Reported measurements

By experiment, one obtains for Fe11S12 (pyrrhotite 6C) a monoclinic angle β of 90 °.
Measurements on Pd7Se2 (twinned crystals) yield a monoclinic angle β of 86.5 °.